Experimental results

composition, source, refractive index
"Cs2SO4 (at 589 nm, greatest principal value)", experimental, 1.6
"Ca3Si2O7 (P21/c, at 589 nm, rankinite, middle principal value)", experimental, 1.6
"CaAl12O19 (at 589 nm, middle principal value)", experimental, 1.8
"K2Ce(NO3)5(H2O)2 (at 365 nm, greatest principal value)", experimental, 1.6
"NaMg3Al6(OH)4B3O9Si6O18 (at 589 nm, tourmaline, in the basal plane)", experimental, 1.6
"TeO2 (Pbca, at 671 nm, tellurite, greatest principal value)", experimental, 2.4
"NH4I (at 589 nm, cubic, 298 K)", experimental, 1.7
"Fe3(PO4)2(H2O)8 (at 589 nm, middle principal value)", experimental, 1.6
"Na6Mg2SO4(CO3)4 (at 589 nm, tychite)", experimental, 1.5
Nd(NO3)3 (at 589 nm), experimental, 1.6
"Mn9(OH)9(H2O)2(AsO3)(AsO4)2 (at 589 nm, synadelphite, least principal value)", experimental, 1.8
"BaFe8(AsO4)6(OH)8(H2O)14 (at 589 nm, barium pharmacosiderite, tetragonal, greatest principal value)", experimental, 1.7
"Co(NH3)6Cl3 (at 589 nm, middle principal value)", experimental, 1.7
LiF (extrapolated to infinite wavelength), experimental, 1.4
"PbF2 (film, at 308.8 nm)", experimental, 1.9
"K2ZrSi3O9 (P63/m, at 589 nm, wadeite, in the basal plane)", experimental, 1.6
"Al2Si2O5(OH)4 (at 589 nm, kaolinite, greatest principal value)", experimental, 1.6
"CsI (film, near-infrared)", experimental, 1.7
AlAs (at 1300 nm), experimental, 2.9
"CaCO3 (R-3c, at 2172 nm, calcite, along c, 291 K)", experimental, 1.5
"NaFe3Al6Si6B3O30F (at 589 nm, buergerite, in the basal plane)", experimental, 1.7
"Ti (film, at 488 nm)", experimental, 2.3
ZnSe, experimental, 2.6
"BaSO4 (at 589 nm, barytes, least principal value)", experimental, 1.6